composition, source, unit cell
Rb4Pb(PSe4)2 (orthorhombic), measured, "a = 19.134 Å, b = 9.369 Å, c = 10.488 Å"
"WO3 (monoclinic, polymorph stable at 290-623 K)", measured, "a = 7.297 Å, b = 7.539 Å, c = 7.688 Å"
KFeF3 (perovskite-type), measured, a = 4.12 Å
Mg2SiO4 (beta), measured, "a = 5.698 Å, b = 11.438 Å, c = 8.257 Å"
"Nb4N3 (γ, tetragonal, nitrogen-rich form)", measured, "a = 4.386 Å, c = 4.335 Å"
"Be13Mg (Fm-3c, D2_3)", measured, a = 10.187 Å
Al0.983Zn0.017 (298 K), measured, a = 4.049 Å
"InAlMnO4 (R-3m, (1,1)-type)", measured, c = 26.21 Å
ClF2AsF6 (monoclinic), measured, "a = 10.676 Å, b = 7.673 Å, c = 8.064 Å"
Lu2Co17 (hexagonal), measured, "a = 8.247 Å, c = 8.093 Å"
Co0.6Zn0.4Fe2O4, measured, a = 8.395 Å
"Ti0.48Ni0.52 (Pm-3m, B2, approximate value, 52 at.% Ni)", measured, a = 3 Å
Dy1.2Fe4Si9.8 (768 K), measured, "a = 3.979 Å, c = 15.387 Å"
Li2BeSiO4 (liberite), measured, "a = 6.111 Å, b = 4.946 Å, c = 4.706 Å"
Cu2S (orthorhombic chalcocite), measured, "a = 11.86 Å, b = 27.32 Å, c = 13.49 Å"
Ca14GaP11 (tetragonal), measured, "a = 15.347 Å, c = 20.762 Å"
"Cu2SnS3 (mohite, triclinic)", measured, "a = 6.64 Å, b = 11.51 Å, c = 19.93 Å"
"ScVSe2O8 (α, P21/n setting)", measured, "a = 8.965 Å, b = 5.126 Å, c = 14.48 Å"
CdGd6Si2S14 (hexagonal), measured, a = 9.974 Å
"Na5Cr3F14 (P42212, β, tetragonal chiolite type, quenched high-temperature phase, 298 K)", measured, "a = 7.32 Å, c = 10.24 Å"
CoFe (wairauite), measured, a = 2.86 Å
"TiBe2 (Fd-3m, cubic Laves phase)", measured, a = 6.454 Å
"CsI (Pm-3m, CsCl structure, 299 K)", measured, a = 4.568 Å
"K0.5MoO3 (P4/mbm, tetragonal tungsten bronze type)", measured, "a = 12.32 Å, c = 3.859 Å"
Ni3C (R-3c), measured, "a = 4.553 Å, c = 12.92 Å"
Fe3B (tetragonal), measured, "a = 8.674 Å, c = 4.313 Å"
FeO(OH) (goethite), measured, "a = 4.62 Å, b = 9.95 Å, c = 3.01 Å"
KYb(WO4)2 (monoclinic), measured, "a = 10.59 Å, b = 10.29 Å, c = 7.478 Å"
"U (α, 293 K)", measured, "a = 2.848 Å, b = 5.858 Å, c = 4.946 Å"
"Cu0.9Si0.075Ge0.025 (Fm-3m, fcc α solid solution)", measured, a = 3.627 Å
MnFe2(OH)2(PO4)2(H2O)8 (stewartite), measured, "b = 10.77 Å, c = 7.25 Å"
"Cu2CdSnSe4 (I-42m, stannite, 300 K)", measured, "a = 5.814 Å, c = 11.47 Å"